{"formula": "RbAg4I5 (I, from about 430 K down to the I-II transition, for Ag)", "source": "experimental", "activation energy of ionic conduction [kJ/mol]": 7}
{"formula": "NaAl11O17 (β-alumina, low-temperature regime, before high-temperature crossover, for Na, 300 K)", "source": "experimental", "activation energy of ionic conduction [kJ/mol]": 13}
{"formula": "Rb4Cu16I7Cl13 (cubic, for Cu)", "source": "experimental", "activation energy of ionic conduction [kJ/mol]": 7}
{"formula": "NaCl (intrinsic, high-temperature region, for Na, 833 to 1073 K)", "source": "experimental", "activation energy of ionic conduction [kJ/mol]": 173}